Values from experiment

As measured, NO (solid) is found to have a melting point of -163.9 °C.
As measured, AlBr3 is found to have a melting point of 97 °C.
As measured, Na2SO4 (anhydrous) is found to have a melting point of 884 °C.
As measured, BiBr3 is found to have a melting point of 217.5 °C.
Mo was studied experimentally, and its melting point equals 2660 °C.
CaCl2 was studied experimentally, and its melting point equals 767 °C.
As measured, Mg2Sn (Fm-3m, CaF2 type) is found to have a melting point of 770.5 °C.
As measured, W5Si3 is found to have a melting point of 2370 °C.
K2ZrF6 (incongruent) was studied experimentally, and its melting point equals 591 °C.
InI3 was studied experimentally, and its melting point equals 198 °C.
TlTe (incongruent, peritectic, approximate) was studied experimentally, and its melting point equals 292 °C.
H2O (ice) was studied experimentally, and its melting point equals 0 °C.
As measured, Ni3GeTe2 (hexagonal, incongruent) is found to have a melting point of 879 °C.
KB3O5 was studied experimentally, and its melting point equals 825 °C.
NF3 (solid) was studied experimentally, and its melting point equals -206.6 °C.
As measured, CrO3 (melts with some decomposition) is found to have a melting point of 197 °C.